composition & method & Schottky barrier for electrons [eV] \\
\hline
GaAs (I-V or photoemission, electrochemically deposited Pt, highest reported, with Pt) & experiment & 1.07 \\
Si (zero bias, with Au) & experiment & 0.815 \\
SiC (n-type; average where reported values spread, with Au, 300 K) & experiment & 1.4 \\
Si (n-type, with CoSi) & experiment & 0.65 \\
GaAs ((110) face, 1e+17 carriers per cm³, n-type, metal deposited as preformed clusters, Fermi level below CBM, with Ti, 100 K) & experiment & 0.38 \\
Si (n-type Si, contact is silicide formed by reaction of the metal, with Nb) & experiment & 0.59 \\
GaAs (n-type, with Bi, 300 K) & experiment & 0.89 \\
SiC (P63mc, 6H, n-type, linear fit in T, with Pt, 300 K) & experiment & 1.55 \\
InP ((110) face, n-type, chemically etched surface, with Pt, 300 K) & experiment & 0.52 \\
Ge (n-type, with Au) & experiment & 0.529 \\
CdTe (n-type, highest reported value, with Pb, 300 K) & experiment & 0.68 \\
HfO2 (film, with Al) & experiment & 1.28 \\
SiC (hexagonal, as-grown epitaxial monolayer graphene contact on buffer layer, with C) & experiment & 0.36 \\
ZnSe (n-type; average where reported values spread, with Au, 300 K) & experiment & 1.51 \\
Si (n-type, amorphous alloy contact, as-sputtered, with Ir58Ta42) & experiment & 0.83 \\
CdTe ((001) face, laterally homogeneous contact, extrapolated to ideality factor 1, with Au) & experiment & 0.94 \\
Ga2O3 (C2/m, (010) face, β, with Pd, 300 K) & experiment & 1.27 \\
Si (n-type Si, lattice-matched type B interface, with NiSi2) & experiment & 0.78 \\
SiC (P63mc, 4H, n-type, unannealed contact, with Ti) & experiment & 0.96 \\
CdSe (vacuum-cleaved surface, with Ag, 298 K) & experiment & 0.43 \\
In0.52Al0.48As (In islands on laterally decomposed, rough surface, with In) & experiment & 0.3 \\
GaAs ((100) face, Al deposited in situ on MBE-grown surface, with Al) & experiment & 0.79 \\
SiC (P63mc, 6H, n-type, with Pt, 300 K) & experiment & 1.1 \\
TiO2 (film, Pt/TiO2 nanodiode in reaction gas, with Pt) & experiment & 0.7 \\